Experiments find that HgTe (F-43m, zincblende, low-temperature limit, from thermal expansion) has a Grüneisen parameter of -1.2.

Experiments find that Ca has a Grüneisen parameter of 1.2.

Experiment gives Au (close-packed) a Grüneisen parameter of 3.1.

Experiment gives Mg2SiO4 (Pnma, forsterite, approximate, principal values along a, b and c, 300 K) a Grüneisen parameter of 1.2.

Experiment gives Mg2SiO4 (Pnma, olivine (α), mean over 350-700 K, from measured thermal expansion, bulk modulus and heat capacity, 350 to 700 K) a Grüneisen parameter of 1.2.

Experiments find that V has a Grüneisen parameter of 1.5.

Experiment gives Yb a Grüneisen parameter of 1.02.

Experiments find that NaI (Fm-3m, rock salt, thermodynamic, 300 K) has a Grüneisen parameter of 1.744.

Experiment gives NaBr (Fm-3m, rocksalt, low-temperature limit) a Grüneisen parameter of 1.

Experiment gives NaCl (Fm-3m, rock salt, from measured expansion, bulk modulus and heat capacity, 295 K) a Grüneisen parameter of 1.58.

Experiment gives Fe2SiO4 (α (olivine), 300 K) a Grüneisen parameter of 1.1.

Experiment gives K (from measured expansion, compressibility, heat capacity, 298 K) a Grüneisen parameter of 1.34.

Experiments find that KI (Fm-3m, rock salt, 300 K) has a Grüneisen parameter of 1.378.

Experiments find that Ni (fcc) has a Grüneisen parameter of 1.88.

Experiments find that NaBr (Fm-3m, rock salt, 295 K) has a Grüneisen parameter of 1.733.

Experiment gives In (heat capacity taken from Debye model, 298 K) a Grüneisen parameter of 2.75.

Experiments find that Ho2O3 (Ia-3, polycrystal, Mn2O3 type, 298 K) has a Grüneisen parameter of 1.134.

Experiment gives MnO (500 K) a Grüneisen parameter of 1.51.

Experiment gives Mn2SiO4 (olivine, Hill average of single-crystal constants, 298 K) a Grüneisen parameter of 1.059.

Experiment gives Al (derived from tabulated expansion, bulk modulus, density and specific heat) a Grüneisen parameter of 2.061.

Experiment gives Mg2SiO4 a Grüneisen parameter of 1.17.

Experiment gives Ge (Fd-3m, diamond, low-temperature limit, from thermal expansion) a Grüneisen parameter of 0.5.

Experiment gives Zn (P63/mmc, hcp, from thermal expansion, bulk modulus and heat capacity) a Grüneisen parameter of 1.94.

Experiments find that Ca3Al2(SiO4)3 (grossular garnet, 600 K) has a Grüneisen parameter of 1.2.

Experiment gives Mg1.6Fe0.4SiO4 (Fd-3m, spinel, thermal gamma from thermochemical data) a Grüneisen parameter of 1.2.

Experiment gives MnO (Fm-3m, rock salt, 280 K) a Grüneisen parameter of 1.542.

Experiment gives Sn a Grüneisen parameter of 1.8.

Experiment gives CsCl (CsCl type, 140 K) a Grüneisen parameter of 2.1.

Experiments find that RbBr (Fm-3m, rocksalt, low-temperature limit) has a Grüneisen parameter of -0.03.

Experiment gives CaO (600 K) a Grüneisen parameter of 1.37.

Experiments find that Cs has a Grüneisen parameter of 1.04.

Experiment gives Rb (bcc) a Grüneisen parameter of 1.4.